Reported measurements

composition	Schottky barrier for electrons (experimental) [eV]
SiC (F-43m, 3C, n-type, as-deposited contact, with Au)	0.78
Si (chemically prepared surface, with W, 300 K)	0.67
Si (with PtSi)	0.84
SiC (P63mc, (000-1) face, 6H, n-type, C-face, as-deposited contact, with TaSi2)	1.8
ZnO ((10-10) face, n-type, with Pt)	0.75
Si (amorphous, film, glow-discharge deposited, undoped n-type, approximate, with Pt)	0.94
Al0.27Ga0.73N (film, as-deposited Mo/Au on AlGaN/GaN heterostructure, ideality factor 1.98, with Mo)	0.67
Al0.09Ga0.91N (film, Ni/Au contact, annealed at 200 C, apparent barrier, ideality factor 2.63, with Ni)	0.799
Ge (with Cu, 300 K)	0.48
Si ((100) face, n-type Si, polycrystalline silicide, with ZrSi2)	0.55
SiC (P63mc, 4H, 7.5 nm semitransparent Pt contact, with Pt, 298 K)	1.52
GaAs (n-type, NH4OH:H2O cleaned, contact annealed at 350 C, with Cu)	0.86
SiC (P63mc, (0001) face, 6H, laterally homogeneous, extrapolated to n=1, with Pd)	1.35
Si (n-type, highest reported value, with TaSi2)	0.59
SiC (P63mc, film, (0001) face, 4H, n-type, as deposited, with Ti)	1.1
Si ((111) face, epitaxial, type-B interface (silicide rotated 180 deg), with NiSi2)	0.78